According to lab measurements, FeOOH (akaganeite, second of two doublets, for Fe, 300 K) has a quadrupole splitting of 0.95 mm/s.
According to lab measurements, Nb40(Ni0.84Fe0.16)60 (amorphous, for Fe) has a quadrupole splitting of 0.3 mm/s.